Values from experiment

[lab-measured] GaMo4Se8 (F-43m, powder, lacunar spinel): unit cell = a = 10.177 Å
[lab-measured] GeO2 (C8 (quartz type)): unit cell = a = 4.99 Å, c = 5.65 Å